## GaN (0 K value listed with Varshni parameters, 0 K)
Lab-measured results
band gap: 3.47 eV

## InAs (infrared detector material)
Lab-measured results
band gap: 0.39 eV